According to lab measurements, KNbO3 (orthorhombic (mm2), d32, fundamental 1064 nm where available) has a second-harmonic coefficient of -12.4 pm/V.

According to lab measurements, LiInS2 (d31, for mid-infrared use) has a second-harmonic coefficient of 7.2 pm/V.

According to lab measurements, Nd0.05Y0.95Al3(BO3)4 (at 710 nm, d11) has a second-harmonic coefficient of 1.68 pm/V.

In the laboratory, K3Li2Nb5O15 (d33) shows a second-harmonic coefficient of 13 pm/V.

According to lab measurements, LiIO3 (at 694.3 nm, d15, relative to KDP d36) has a second-harmonic coefficient of 5 pm/V.

In the laboratory, GaSe (at 10600 nm, hexagonal, d22) shows a second-harmonic coefficient of 54 pm/V.

In the laboratory, CdSe (d31) shows a second-harmonic coefficient of 19 pm/V.

In the laboratory, RbTiOAsO4 (at 1064 nm, d33) shows a second-harmonic coefficient of 15.8 pm/V.

According to lab measurements, LiKSO4 (at 694.3 nm, d33, relative to KDP d36) has a second-harmonic coefficient of 0.71 pm/V.

According to lab measurements, NH4H2PO4 (d14) has a second-harmonic coefficient of 0.47 pm/V.

According to lab measurements, NH4H2PO4 (at 1060 nm, d14) has a second-harmonic coefficient of 0.55 pm/V.